Values from experiment

Task: give the experimental result for ZrMo2 (Fd-3m, polycrystal, C15 Laves, sample with 5% Mo, 0.7% porosity).
Answer: transverse speed of sound 2760 m/s

Q: What transverse speed of sound has been measured for Bi0.96Pb0.04CuSe0.9Te0.1O (polycrystal, sample density 8.16 g/cm3, 300 K)?
A: 1920 m/s.

Q: What transverse speed of sound has been measured for AlN (P63mc, film, wurtzite)?
A: 6090 m/s.

Q: What transverse speed of sound has been measured for Cr2AlC (211 MAX phase)?
A: 4770 m/s.

Task: give the experimental result for K0.8Na0.2NbO3 ([001]C-poled, polarised parallel to poling (c44D), along [100]).
Answer: transverse speed of sound 4470 m/s

Task: give the experimental result for Fe (293 K).
Answer: transverse speed of sound 3240 m/s

Task: give the experimental result for Zn4Si2O7(OH)2(H2O) (hemimorphite, single observed shear mode, near a-c plane; along = direction cosines, along [0.418,0.014,-0.908], 298 K).
Answer: transverse speed of sound 3130 m/s

Q: What transverse speed of sound has been measured for Ni (polycrystal, soft)?
A: 2930 m/s.

Task: give the experimental result for Pb (293 K).
Answer: transverse speed of sound 700 m/s

Task: give the experimental result for Zn4Si2O7(OH)2(H2O) (hemimorphite, single observed shear mode, near a-b plane; along = direction cosines, along [-0.845,-0.533,0.048], 298 K).
Answer: transverse speed of sound 2430 m/s

Task: give the experimental result for U (293 K).
Answer: transverse speed of sound 1940 m/s

Q: What transverse speed of sound has been measured for Zn4Si2O7(OH)2(H2O) (hemimorphite, single observed shear mode, near a-c plane; along = direction cosines, along [-0.91,0.024,-0.414], 298 K)?
A: 3000 m/s.

Task: give the experimental result for Au (Fm-3m, fcc).
Answer: transverse speed of sound 1190 m/s

Task: give the experimental result for LiNbO3 (R3c, congruent composition, polarised along X or Y, along c).
Answer: transverse speed of sound 3590 m/s

Q: What transverse speed of sound has been measured for Ag (along [111])?
A: 1560 m/s.

Q: What transverse speed of sound has been measured for Pb (rolled, 298 K)?
A: 690 m/s.